Measured properties

[experimental] LiF (Fm-3m, NaCl type): unit cell = a = 4.02 Å
[experimental] Co2HfGa (Fm-3m, L2_1): unit cell = a = 6.03 Å
[experimental] Gd2Fe16CoN2.8 (R-3m, powder, Th2Zn17 type, 298 K): unit cell = a = 8.74 Å, c = 12.63 Å
[experimental] Li5TiN3 (Ia-3, fluorite-derived): unit cell = a = 9.7 Å
[experimental] Ni4Nb2O9 (form II): unit cell = a = 5.05 Å, b = 8.77 Å, c = 14.3 Å
[experimental] CaGa6Te10 (R32, rhombohedral, hexagonal axes): unit cell = a = 14.42 Å, c = 17.65 Å
[experimental] Mn2P (P-62m, Fe2P type, Mn-rich limit): unit cell = a = 6.08 Å, c = 3.46 Å
[experimental] SiP2O7 (AII (tetragonal)): unit cell = a = 22.4 Å, c = 14.9 Å